composition & method & elastic constant C44 [GPa] \\
\hline
Cr (Im-3m, bcc, adiabatic, 300 K) & experiment & 100 \\